Values from experiment

composition & method & heat of fusion [kJ/mol] \\
\hline
Li2WO4 & experiment & 28.5 \\
Fe & experiment & 14.9 \\
NaNO3 & experiment & 15.9 \\
(PNF2)3 & experiment & 21.8 \\
CdI2 (α (C6)) & experiment & 15.3 \\
SnS & experiment & 31.58 \\
KReO4 & experiment & 38.9 \\
CsBr & experiment & 23.6 \\